| Crystal | E_g (eV) |
|---|---|
| magnesium metatitanate (MgTiO₃) | 3.7 |
| magnesium bromide (MgBr₂) | 8.2 |